Measured properties

Measurements on TlCl (low temperature) yield a zone-centre TO phonon of 60 cm⁻¹.
Measurements on Si yield a zone-centre TO phonon of 526 cm⁻¹.
Measurements on C (Fd-3m, film, diamond, B-doped polycrystalline CVD film) yield a zone-centre TO phonon of 1330 cm⁻¹.
By experiment, one obtains for GaAs (300 K) a zone-centre TO phonon of 271 cm⁻¹.
By experiment, one obtains for ZnO (P63mc, wurtzite, A1) a zone-centre TO phonon of 377 cm⁻¹.
By experiment, one obtains for InN (P63mc, film, wurtzite, A1, strain-free, 298 K) a zone-centre TO phonon of 449 cm⁻¹.
Measurements on GaAs (n-type, carrier density below 7.4e16 cm-3) yield a zone-centre TO phonon of 272 cm⁻¹.
By experiment, one obtains for NiO (Fm-3m, NaCl-type, green NiO, 298 K) a zone-centre TO phonon of 400 cm⁻¹.